Values from experiment

Q: What thermal conductivity has been measured for BeO (ceramic, refractory beryllia, 1473.2 K)?
A: 22 W/(m K).

Task: give the experimental result for Mg (273 to 373 K).
Answer: thermal conductivity 170 W/(m K)

Q: What thermal conductivity has been measured for Cu (99.9% purity, 293 K)?
A: 390 W/(m K).

Q: What thermal conductivity has been measured for Sn0.89Pb0.11Se (total, p-type, 300 K)?
A: 1.4 W/(m K).